Laboratory data

Measurements on CuGa0.5In0.5S2 (film, chalcopyrite, sphalerite subcell, spray-pyrolysed) yield a unit cell of a = 5.5 Å.
By experiment, one obtains for Pd5Sb3 (P63/mmc, B8) a unit cell of a = 4.44 Å, c = 5.77 Å.
By experiment, one obtains for Co2As2O7 (powder, β, thortveitite type, β-form, not the room-temperature α-form) a unit cell of a = 6.632 Å, b = 8.554 Å, c = 4.763 Å.
By experiment, one obtains for Al3.2Si0.8N2.8O2.2 (8H) a unit cell of a = 2.989 Å.
Measurements on La0.7Ca0.15Sr0.15Mn0.95Ga0.05O3 (R-3c, polycrystal, rhombohedral perovskite, 298 K) yield a unit cell of a = 5.495 Å.
Measurements on MgNi2Sn (Fm-3m, Cu2AlMn type (L21)) yield a unit cell of a = 6.109 Å.
Measurements on BaCO3 (witherite) yield a unit cell of a = 5.31 Å, b = 8.9 Å, c = 6.43 Å.
By experiment, one obtains for CaFe2O4 (Pnam setting, second of three reports) a unit cell of a = 9.16 Å, b = 10.67 Å, c = 3.012 Å.
By experiment, one obtains for Sr0.35Ba0.65TiO3 (film, out-of-plane, from (004) line, film on (001) LaAlO3, 298 K) a unit cell of a = 3.958 Å.
Measurements on ErAl3 (Pm-3m, AuCu3 I type (L1_2)) yield a unit cell of a = 4.215 Å.
By experiment, one obtains for Li0.946NbO2.973 (R3c, congruent composition, hexagonal axes) a unit cell of a = 5.15 Å, c = 13.865 Å.
Measurements on Ni13P3Sn8 (powder, T4, triclinic Ni13P3Sn8 type) yield a unit cell of c = 13.225 Å.
Measurements on Rb2Mo6Se6 (P63/m, Tl2Mo6Se6 type) yield a unit cell of a = 9.264 Å, c = 4.491 Å.
Measurements on Gd3Mn2GaGe2O12 (Ia-3d, ceramic, garnet) yield a unit cell of a = 12.55 Å.
By experiment, one obtains for ErVO4 (I41/a, scheelite, high-pressure form) a unit cell of a = 5.003 Å, c = 11.143 Å.
By experiment, one obtains for N (α, cubic, 20 K) a unit cell of a = 5.661 Å.
By experiment, one obtains for NaF (calculated from density assuming 4 formula units per cubic cell, Avogadro number 6.2e23) a unit cell of a = 4.6 Å.
By experiment, one obtains for Mg2NiH4 (cubic) a unit cell of a = 6.465 Å.
Measurements on SnP (Fm-3m, powder, NaCl type, high-pressure phase quenched to ambient) yield a unit cell of a = 5.536 Å.
Measurements on Ca4Al2O6Cl2(H2O)10 (α, AFm, monoclinic) yield a unit cell of a = 9.98 Å, b = 5.74 Å, c = 16.79 Å.
Measurements on LiF (Fm-3m, rock-salt (B1)) yield a unit cell of a = 4.025 Å.
Measurements on (La0.97Eu0.03)2O2SO4 (powder, monoclinic) yield a unit cell of a = 14.276 Å, b = 4.264 Å, c = 8.348 Å.
By experiment, one obtains for Mo2C (close-packed hexagonal) a unit cell of a = 3.001 Å.
Measurements on Cu2FeGeS4 (tetragonal) yield a unit cell of c = 10.527 Å.